The accepted value for the band gap of CdTm₂S₄ is 2.4 eV. E_g(CsCdTmTe₃) = 2.01 eV. TmTe's band gap is around 0.3 eV. Tm has a band gap of 0 eV. It is a metal.